Measurements on Nb (298.15 K) yield a standard entropy of 36.4 J/(mol K).
Measurements on CF0.597 (graphite fluoride (C2F)n, 298 K) yield a standard entropy of 14.71 J/(mol K).
Measurements on Sb (298 K) yield a standard entropy of 45.7 J/(mol K).
By experiment, one obtains for AgBr (cubic, 298 K) a standard entropy of 107.1 J/(mol K).
Measurements on NiSb (hexagonal, 298 K) yield a standard entropy of 73 J/(mol K).
Measurements on Ag2MoO4 (298.15 K) yield a standard entropy of 213 J/(mol K).
Measurements on MnF2 (rutile type, 298 K) yield a standard entropy of 93.09 J/(mol K).
By experiment, one obtains for Li2O (298 K) a standard entropy of 37.57 J/(mol K).
By experiment, one obtains for Hg2Cl2 (I4/mmm, calomel, 298.15 K) a standard entropy of 192.5 J/(mol K).
Measurements on HgS (298 K) yield a standard entropy of 78 J/(mol K).
By experiment, one obtains for Fe3C (orthorhombic, 298 K) a standard entropy of 101 J/(mol K).
Measurements on TiB2 (298 K) yield a standard entropy of 28.9 J/(mol K).
Measurements on Cs2SO4 (orthorhombic, 298 K) yield a standard entropy of 211.9 J/(mol K).
By experiment, one obtains for Fe (Im-3m, α, 298 K) a standard entropy of 27.3 J/(mol K).
By experiment, one obtains for PtI4 (amorphous) a standard entropy of 281 J/(mol K).
Measurements on SrSO4 (orthorhombic) yield a standard entropy of 111 J/(mol K).
By experiment, one obtains for Al2Si2O5(OH)4 (kaolinite, 298 K) a standard entropy of 203.7 J/(mol K).
Measurements on MgSiO3 (Mg-perovskite, 298 K) yield a standard entropy of 58.698 J/(mol K).
Measurements on CsClO3 (hexagonal) yield a standard entropy of 163 J/(mol K).
Measurements on Sb2O5 yield a standard entropy of 125.1 J/(mol K).
Measurements on Sb (298 K) yield a standard entropy of 45.69 J/(mol K).
Measurements on HgCl2 (298 K) yield a standard entropy of 144.4 J/(mol K).
By experiment, one obtains for MoSi2 (tetragonal, 298 K) a standard entropy of 65.1 J/(mol K).
Measurements on CuS (covellite, 298.15 K) yield a standard entropy of 66.65 J/(mol K).
By experiment, one obtains for Ca3(PO4)2 (β, 298 K) a standard entropy of 236 J/(mol K).
Measurements on VCl2 (298 K) yield a standard entropy of 97 J/(mol K).
Measurements on NaCl (Fm-3m, NaCl type, 298 K) yield a standard entropy of 72.8 J/(mol K).
Measurements on Pr(OH)3 (hexagonal, 298 K) yield a standard entropy of 131.7 J/(mol K).
By experiment, one obtains for Ca3Al2O6 (298.15 K) a standard entropy of 205.9 J/(mol K).
Measurements on Tl (P63/mmc, hcp, 298 K) yield a standard entropy of 64.6 J/(mol K).
Measurements on PbSe (from cell data at 650-858 K, recalculated to 298.15 K, 298.15 K) yield a standard entropy of 107.9 J/(mol K).
By experiment, one obtains for NaI (298 K) a standard entropy of 98.33 J/(mol K).